Measured properties

Al0.4Ba3.6Fe2S7.4 (triclinic P cell) | measured | unit cell a = 8.993 Å, b = 6.78 Å, c = 12.869 Å
CrTiF5 (monoclinic, 298 K) | measured | unit cell a = 7.98 Å, b = 7.65 Å, c = 7.7 Å
ThPtGa (P-62m, Fe2P type, along c) | measured | unit cell c = 4.095 Å
MgNd6Si2S14 (hexagonal) | measured | unit cell a = 10.12 Å, c = 5.675 Å
LiMnO2 (layered monoclinic) | measured | unit cell a = 5.439 Å, b = 2.809 Å, c = 5.388 Å
Cs2RbDyF7 (cubic, (NH4)3ZrF7 type) | measured | unit cell a = 9.63 Å
Tl2Ba2CaCu2O8 (body-centered tetragonal) | measured | unit cell a = 3.85 Å, c = 29.4 Å
LaFeO3 (orthorhombic perovskite, Pbnm setting, 298 K) | measured | unit cell a = 5.553 Å, b = 5.563 Å, c = 7.867 Å